composition	grain-boundary energy (measured) [J/m²]
Cu (grain boundary, generally at elevated temperature)	0.625
Al2O3	0.4
Cu (polycrystal, nonspecial (random) boundaries, 1273 K)	0.595
Ag (pure tilt boundaries, maximum over misorientation angle, from ratio to surface energy 1310 erg/cm2, 1173 K)	0.46
Ni (polycrystal, fcc, general grain boundary, 1333 K)	0.866
Fe (γ)	0.76
Cu (coherent twin boundary)	0.021
Al (polycrystal, average high-angle boundary, free energy, 723 K)	0.324
Au (polycrystal, high-angle, 1300 K)	0.39
Ni (polycrystal, average high-angle boundaries, 1333 K)	0.866
Fe (coherent twin boundary)	0.187
Fe (low-angle boundary, misorientation 4.73 deg)	0.473
Al (723 K)	0.324
TiO2 (polycrystal, excess enthalpy, nanocrystalline, 34 nm grains)	1.28
Cu (polycrystal, fcc, general grain boundary, 1223 K)	0.625
Cu	0.65